Laboratory data

When Sc2CaO4 (orthorhombic) is measured, the melting point is 2110 °C.
When CuF2 (monoclinic) is measured, the melting point is 836 °C.
Researchers measured K2Bi8S13 and found that its melting point is 713 °C.
Researchers measured Zr5Si3 and found that its melting point is 2210 °C.
Researchers measured LiNO3(H2O)3 and found that its melting point is 30 °C.
When HSO3F is measured, the melting point is -89 °C.
Researchers measured Cu2CdSiSe4 (incongruent) and found that its melting point is 921 °C.
When Pb6In10S21 (monoclinic, congruent) is measured, the melting point is 905 °C.
Researchers measured SmF3 and found that its melting point is 1310 °C.
When BaC2 is measured, the melting point is 1780 °C.
Researchers measured Ni3P (approximate value) and found that its melting point is 960 °C.
Researchers measured BaTiO3 and found that its melting point is 1613 °C.